Values from experiment

SnO (tetragonal, relative to alpha-Sn, for Sn) | lab-measured | isomer shift 0.7 mm/s
YbCu4Al8 (against TmAl2, 170Yb, for Yb, 4.1 K) | lab-measured | isomer shift 0.1 mm/s
Sb2O5 (relative to CaSnO3 source at liquid nitrogen temperature, for Sb, 77 K) | lab-measured | isomer shift 0.5 mm/s
Fe0.921C0.079 (martensite, against α-Fe; Fe nearest neighbour to octahedral C, for Fe, 77 K) | lab-measured | isomer shift -0.06 mm/s
UCu5Sn (powder, relative to BaSnO3 source, for Sn, 4.2 K) | lab-measured | isomer shift 1.6 mm/s
Cs2SbF5 (relative to InSb, for Sb) | lab-measured | isomer shift -3.8 mm/s
TmFe4B (against alpha-Fe, 6i site, 2 B neighbours, for Fe, 300 K) | lab-measured | isomer shift -0.2 mm/s
Sn (α, centre shift relative to SnO2 (BaSnO3), for Sn) | lab-measured | isomer shift 2.1 mm/s
KFeO2 (relative to alpha-Fe, for Fe) | lab-measured | isomer shift 0.15 mm/s
K3Na(FeO4)2 (P-3m1, powder, glaserite type, relative to alpha-iron, for Fe, 298 K) | lab-measured | isomer shift -0.89 mm/s
Cu (dilute Au impurity in host (197Pt-doped), relative to Au metal, for Au, 4.2 K) | lab-measured | isomer shift 4.2 mm/s
Ba9Fe16S32 (relative to Fe metal, for Fe, 300 K) | lab-measured | isomer shift 0.2 mm/s
RuO4 (relative to Ru metal, for Ru, 4.2 K) | lab-measured | isomer shift 1.1 mm/s
Be3Al2Si6O18 (P6/mcc, powder, beryl (emerald), against alpha-Fe; dilute Fe2+ impurity at Be site, natural Bahia emerald, for Fe, 77 K) | lab-measured | isomer shift 1 mm/s
(NH4)2TeO3 (against 125I/Cu, at liquid nitrogen temperature, for Te) | lab-measured | isomer shift 0.6 mm/s
SbF3 (relative to InSb, for Sb, 77 K) | lab-measured | isomer shift -6 mm/s
BaFeSi4O10 (relative to alpha-Fe, for Fe) | lab-measured | isomer shift 0.76 mm/s
FeSO4 (relative to Fe metal, for Fe) | lab-measured | isomer shift 1.4 mm/s
SnO (relative to SnO2, for Sn) | lab-measured | isomer shift 2.8 mm/s
EuBa2Fe0.03Cu2.97O7 (powder, against natural iron; doublet C, gamma ray perpendicular to c, for Fe, 77 K) | lab-measured | isomer shift -0.08 mm/s
K2PtBr6 (relative to platinum metal, for Pt, 4.2 K) | lab-measured | isomer shift -0.02 mm/s
MgO (Fe(II) impurity in MgO, relative to alpha-Fe, for Fe) | lab-measured | isomer shift 1.1 mm/s
Fe80P13C7 (amorphous, relative to alpha-Fe, for Fe) | lab-measured | isomer shift 0.18 mm/s
FeI2(NH3)6 (relative to iron metal, for Fe, 100 K) | lab-measured | isomer shift 1.2 mm/s